{"formula": "La0.94Bi0.06MnO3", "source": "experimental", "Curie temperature [K]": 209}
{"formula": "Fe3Sn2 (R-3m, approximate)", "source": "experimental", "Curie temperature [K]": 660}